AlPO4 (clamped (constant strain), along a) | measured | static permittivity 4.6
BaTiO3 (along the poling direction (3)) | measured | static permittivity 1900
ZnSe (F-43m, sphalerite, clamped (constant strain)) | measured | static permittivity 9.1
AgCl (at 100 MHz, 290 to 295 K) | measured | static permittivity 11
KH2PO4 (unclamped, along c, 298 K) | measured | static permittivity 20
CdS (hexagonal 6mm, clamped (constant strain), along c) | measured | static permittivity 9.5
SiO2 (hexagonal, at 1 MHz, along c, 298 K) | measured | static permittivity 4.6
NH4H2PO4 (low frequency, along c) | measured | static permittivity 14
RbHSO4 (eps33, at 100 kHz, 298 K) | measured | static permittivity 10
Sm2(MoO4)3 (298 K) | measured | static permittivity 12
Pb0.75Ca0.25Al0.5Nb0.5O3 (ceramic, at microwave frequency) | measured | static permittivity 35
PbTe (298 K) | measured | static permittivity 280
Al2O3 (R-3c, sapphire, at 1 MHz, 298 K) | measured | static permittivity 10
TiO2 (film, reactively sputtered) | measured | static permittivity 60
KBr | measured | static permittivity 4.9
HIO3 (eps33, at 1 kHz, along c, 298 K) | measured | static permittivity 8.1
Ta2O5 (film, anodic film) | measured | static permittivity 27
BaTiO3 (ceramic, made by oxalate co-precipitation, 298 K) | measured | static permittivity 2000
Ba8Nb4Ti3O24 (ceramic, microwave, sintered at 1450 C) | measured | static permittivity 44
TlBr (low-temperature value where available) | measured | static permittivity 35
KAlSi3O8 (adularia, at 0.25 to 1 m wavelength, along principal axis I in the ac plane, 42.5 deg from c) | measured | static permittivity 5.3
Li2Zn3Ti4O12 (ceramic, cubic, at microwave frequency) | measured | static permittivity 21
BaTiO3 (tetragonal, unclamped, along c, 293 K) | measured | static permittivity 135
Mg4Ta2O9 (ceramic, ordered corundum-type, at microwave frequencies) | measured | static permittivity 12
HfO2 (film, solution-processed, polycrystalline, low density, annealed at 500 C) | measured | static permittivity 12
LiNbO3 (film, doped with 3.0 mol% Li2TiO3, epitaxial sol-gel film, at 100 kHz) | measured | static permittivity 45
NaNO2 (small alternating voltage, along a, 298 K) | measured | static permittivity 6
HI (solid, at -70 C, 203 K) | measured | static permittivity 4
BaTiO3 (tetragonal, unclamped, along a, 293 K) | measured | static permittivity 3700
CdTe (cubic (-43m)) | measured | static permittivity 9.7
GaN (P63mc, wurtzite) | measured | static permittivity 10
C (Fd-3m, diamond, at about 100 MHz) | measured | static permittivity 5.5